Values from experiment

Measurements on Fe (99.9% Fe, 298 K) yield a Young's modulus of 197 GPa.
By experiment, one obtains for Si3N4 (whisker, 298 K) a Young's modulus of 379 GPa.
Measurements on Al (350 K) yield a Young's modulus of 71 GPa.
By experiment, one obtains for Ni (polycrystal, wire hardened by stretching, anisotropic, along wire axis) a Young's modulus of 239.5 GPa.
Measurements on SiC (ceramic, pressureless sintered, density 3.10 g/cm3) yield a Young's modulus of 420 GPa.
By experiment, one obtains for Ni (polycrystal, soft-annealed commercially pure nickel) a Young's modulus of 186.33 GPa.
Measurements on SiC (F-43m, film, 3C, single-crystal film on Si) yield a Young's modulus of 433 GPa.
By experiment, one obtains for Si (film, polysilicon, phosphorus-doped, deposited at 560 °C, annealed at 1040 °C) a Young's modulus of 147 GPa.
By experiment, one obtains for Al2O3 (ceramic, 99.5% alumina ceramic) a Young's modulus of 380 GPa.
By experiment, one obtains for Be (α hcp) a Young's modulus of 303 GPa.
Measurements on Co (polycrystal, sintered and forged, 99.9% Co, 773 K) yield a Young's modulus of 176.52 GPa.
By experiment, one obtains for Mo0.817W0.183 (30 wt% W, stress relieved) a Young's modulus of 345 GPa.
Measurements on Ni (polycrystal, commercially pure Nickel 200, 201, 294 K) yield a Young's modulus of 207 GPa.
By experiment, one obtains for Cu (Fm-3m, polycrystal, fcc, electrodeposited, 99.8% pure) a Young's modulus of 110 GPa.
Measurements on Cu0.7217Mn0.2783 (290 K) yield a Young's modulus of 117.6 GPa.
Measurements on Si3N4 (α, hexagonal) yield a Young's modulus of 320 GPa.
By experiment, one obtains for Ni3Si2 (film, average in polycrystalline thin film) a Young's modulus of 167 GPa.
By experiment, one obtains for Al2O3 (ceramic, 99.8% dense) a Young's modulus of 385 GPa.
By experiment, one obtains for W (before neutron irradiation) a Young's modulus of 371.77 GPa.
Measurements on Cu (298 K) yield a Young's modulus of 108 GPa.
Measurements on Ti yield a Young's modulus of 114 GPa.
Measurements on Ni (polycrystal, nanocrystalline electrodeposit, grain size 96 nm, quasi-isotropic) yield a Young's modulus of 229 GPa.
By experiment, one obtains for (ZrO2)0.97(Y2O3)0.01(Nd2O3)0.02 (ceramic, tetragonal, coated starting powder) a Young's modulus of 180 GPa.
Measurements on SiC (ceramic, density 3.20 g/cm3) yield a Young's modulus of 450 GPa.
By experiment, one obtains for Fe (film, as-deposited sputtered 500 nm film on oxidized Si, some substrate influence) a Young's modulus of 200 GPa.
Measurements on W (wire) yield a Young's modulus of 405 GPa.
By experiment, one obtains for Dy2O3 (ceramic) a Young's modulus of 160 GPa.
Measurements on Al2O3 (ceramic, pressureless sintered) yield a Young's modulus of 380 GPa.
Measurements on Cr yield a Young's modulus of 274 GPa.
Measurements on Si3N4 (reinforcement filament or whisker) yield a Young's modulus of 379 GPa.
Measurements on Al (approximate value, 298 K) yield a Young's modulus of 69 GPa.
Measurements on Cd (473 K) yield a Young's modulus of 39 GPa.